Values from experiment

Al(PO3)3 (amorphous, at 546.1 nm) was studied experimentally, and its refractive index equals 1.531.

As measured, Hg2Cl2 (at 535 nm, calomel, in the basal plane) is found to have a refractive index of 1.9909.